Reported measurements

C (Fd-3m, diamond, donor, optical excitation energy, for P) | measured | defect level below the conduction band 0.56 eV
SiC (P63mc, 4H, electron trap, first of two levels listed, for Ti) | measured | defect level below the conduction band 0.11 eV
SiC (4H, hexagonal site, X defect, semi-insulating sample, for hydrogenated carbon vacancy, 77 K) | measured | defect level below the conduction band 1.26 eV
Si (acceptor, for Co, 220 to 300 K) | measured | defect level below the conduction band 0.53 eV
NaCl (thermal ionization energy of F' centre, from thermal lifetime, for F' centre (anion vacancy with two electrons)) | measured | defect level below the conduction band 0.94 eV
Si (donor, N-ion implanted and annealed, for N) | measured | defect level below the conduction band 0.045 eV
Si (acceptor, for Re) | measured | defect level below the conduction band 0.07 eV
Si (double donor, S+ to S2+, substitutional, for S) | measured | defect level below the conduction band 0.59 eV